Task: give the experimental result for SiC (polytype with 0% hexagonality).
Answer: band gap 2.2 eV

Task: give the experimental result for InAs (n-type, 150 K).
Answer: band gap 0.39 eV

Q: What band gap has been measured for Cd0.55Mn0.45Te (E0 gap, from fit to two-LO1-phonon resonance, resonant Raman scattering, 300 K)?
A: 2.04 eV.

Q: What band gap has been measured for Si (Fd-3m, diamond, minimum gap)?
A: 1.1 eV.

Task: give the experimental result for Ga0.39In0.61As (polycrystal, direct, n = 5e16 to 2.5e18 cm-3, photoconductivity, 300 K).
Answer: band gap 0.64 eV

Task: give the experimental result for PbSe (conduction band minimum at L, 300 K).
Answer: band gap 0.29 eV

Task: give the experimental result for Pb2GeS4 (α, monoclinic).
Answer: band gap 2.29 eV

Task: give the experimental result for CdSnP2 (I-42d, chalcopyrite, direct, 298 K).
Answer: band gap 1.17 eV

Task: give the experimental result for NaTaO3 (powder, La-doped).
Answer: band gap 4.1 eV

Q: What band gap has been measured for Ba4Ge2PbS8Br2 (orthorhombic)?
A: 2.05 eV.

Task: give the experimental result for In0.78Ga0.22As (film, approximate, Si-doped n-type absorption layer, 298 K).
Answer: band gap 0.52 eV

Q: What band gap has been measured for AgSbS2?
A: 1.73 eV.

Q: What band gap has been measured for GaAs (F-43m, zincblende, direct, 77 K)?
A: 1.51 eV.

Task: give the experimental result for SmTe (Sm 4f to conduction band, thermal).
Answer: band gap 0.63 eV

Task: give the experimental result for InN (P63mc, wurtzite, approximate value, 300 K).
Answer: band gap 0.6 eV

Task: give the experimental result for Ag2O (approximate).
Answer: band gap 1.35 eV